Reported measurements

## Pb2(UO2)3(AsO4)2(OH)4(H2O)5 (hügelite)
Measured results
unit cell: a = 8.13 Å, b = 17.27 Å, c = 7.01 Å

## LiHg (Pm-3m, CsCl type)
Measured results
unit cell: a = 3.287 Å

## Cs4MgCr4F18 (P-3m1)
Measured results
unit cell: a = 7.169 Å, c = 10.744 Å

## Na8Pb2(Ge2S6)2 (monoclinic)
Measured results
unit cell: a = 6.839 Å, b = 11.783 Å, c = 7.744 Å

## Sn3Pb6Sb3FeS16 (potosiite, pseudo-hexagonal subcell, triclinic)
Measured results
unit cell: a = 6.26 Å

## Mg3.3Ga0.4(BN2)N2 (rhombohedral)
Measured results
unit cell: a = 3.456 Å, c = 31.792 Å

## Pb3Bi2S6 (lillianite, orthorhombic, natural mineral)
Measured results
unit cell: b = 20.655 Å

## Ca8Mg2FeAl9Si12O42(OH)14 (pumpellyite)
Measured results
unit cell: a = 8.831 Å, b = 5.894 Å, c = 19.1 Å

## WF6 (powder, orthorhombic, low-temperature form)
Measured results
unit cell: a = 9.68 Å, b = 8.81 Å, c = 5.09 Å

## CuSbS2 (chalcostibite)
Measured results
unit cell: a = 6.01 Å, b = 14.46 Å, c = 3.78 Å

## Fe65Si35 (powder, bcc, mechanically alloyed 50 h, nanocrystalline, 298 K)
Measured results
unit cell: a = 2.819 Å

## Tm6Cu8Ge8 (Gd6Cu8Ge8 type)
Measured results
unit cell: a = 13.74 Å, b = 6.6 Å, c = 4.13 Å